Laboratory data

TbB12 (Fm-3m, UB12 type) was studied experimentally, and its unit cell equals a = 7.504 Å.